Reported measurements

Measurements on Al2O3 (film, at 1 MHz, thin ALD film on Si, 298 K) yield a static permittivity of 7.5.
Measurements on Ca(Y0.5Nb0.5)O3 (ceramic, perovskite, microwave frequency) yield a static permittivity of 31.
Measurements on Bi1.5ZnNb1.5O7 (film, cubic pyrochlore, polycrystalline film fired at 700 °C) yield a static permittivity of 130.
By experiment, one obtains for CaSO4(H2O)2 (gypsum, larger in-plane principal value, along principal axis in ac plane, 102.5 deg from c) a static permittivity of 9.92.
By experiment, one obtains for GaAs (semi-insulating) a static permittivity of 13.18.
Measurements on Cd2Nb2O7 (ceramic, 218 K) yield a static permittivity of 3000.
By experiment, one obtains for BaB2O4 (β, unclamped, in the basal plane) a static permittivity of 6.7.
Measurements on Na3Li2Nb5O15 (tetragonal tungsten bronze, along c) yield a static permittivity of 100.
By experiment, one obtains for CaTiO3 (ceramic, at 1.5 GHz) a static permittivity of 162.
Measurements on La0.5667Na0.3Mg0.5W0.5O3 (ceramic, microwave frequency) yield a static permittivity of 23.
By experiment, one obtains for BaTi4O9 (ceramic, microwave frequencies, commercial dielectric resonator) a static permittivity of 39.
By experiment, one obtains for Ba(Tb0.5Nb0.5)O3 (complex perovskite, at microwave frequency) a static permittivity of 39.
By experiment, one obtains for Si3N4 (amorphous, film, CVD film, approximate value) a static permittivity of 7.
Measurements on K0.5Na0.5NbO3 (ceramic, perovskite, textured, F001 80%) yield a static permittivity of 810.
Measurements on H2O (ice, from Curie-Weiss fit to data, along c, 233 K) yield a static permittivity of 129.
Measurements on LiH yield a static permittivity of 12.9.